| compound | static permittivity, experimental |
|---|---|
| HfO2 (amorphous, film, ALD film on Si, Pt electrode) | 23.2 |
| Si3N4 (amorphous, film, 2.2 nm ALD film, before post-deposition anneal) | 5.7 |
| MnNb2O6 (5-500 kHz, along b, 298 K) | 16.1 |
| LiNbO3 (constant stress (free), along c) | 30 |
| Si (300 K) | 11.94 |
| CaTiO3 (ceramic, microwave, about 7 GHz, approximate) | 170 |
| MgAl2O4 (ceramic, spinel, at microwave frequency) | 7.9 |
| (Pb0.45Ca0.55)((Fe0.5Nb0.5)0.9Sn0.1)0.9Ti0.1O3 (ceramic, at microwave frequency) | 92 |
| HCl (solid, above the 98 K orientational transition, low frequency) | 14 |
| TiO2 (P42/mnm, rutile) | 114 |
| Ca0.3Sr0.7(Y0.5Nb0.5)O3 (Pnma, ceramic, orthorhombic Pbnm, microwave frequency) | 26 |
| Ca3Fe3.5V1.5O12 (Ia-3d, ceramic, garnet, over 97% dense) | 13 |
| ZnAl1.9(Zn0.5Ti0.5)0.1O4 (Fd-3m, ceramic, spinel, at microwave frequency, sintered at 1400 C in oxygen) | 9.1 |
| ZnO (Z-cut, clamped, along c) | 8.8 |
| TiO2 (ceramic, titania ceramic, 100 Hz to 100 MHz, 298 K) | 100 |
| Ba2Ti9O20 (ceramic, at microwave frequency, approximate) | 40 |